Reported measurements

SrBi2Ta2O9 (film, at 1064 nm) by measurement -> refractive index 2.25
Al2Si2O5(OH)4 (at 589 nm, nacrite, greatest principal value) by measurement -> refractive index 1.563
CaAlB3O7 (Cmme, at 589 nm, johachidolite, middle principal value) by measurement -> refractive index 1.72
Rb4Ce(SO4)4(H2O)2 (at 589 nm, least principal value) by measurement -> refractive index 1.552
Pb3CuCl2O2(OH)2 (at 589 nm, chloroxiphite, single tabulated index) by measurement -> refractive index 2.24
Mg3SiO4F2 (at 589 nm, norbergite, greatest principal value) by measurement -> refractive index 1.57
Fe (at 124 nm) by measurement -> refractive index 0.88
LiNbO3 (at 800 nm, along c) by measurement -> refractive index 2.19
SnO2 (film, at 550 nm) by measurement -> refractive index 1.88
KNO3 (at 405 nm, middle principal value) by measurement -> refractive index 1.5299
SiO2 (amorphous, at 190 nm, fused silica, Corning 7940) by measurement -> refractive index 1.566
Na2B4O7(H2O)10 (at 589 nm, borax, least principal value) by measurement -> refractive index 1.45
NH4VO3 (at 589 nm, greatest principal value) by measurement -> refractive index 1.925
Lu2SiO5 (at 420 nm, Ce-activated scintillator) by measurement -> refractive index 1.82
Al2O3 (at 500 nm, sapphire, wavelength approximate) by measurement -> refractive index 1.77
Al2O3 (at 546.1 nm, 300 K) by measurement -> refractive index 1.771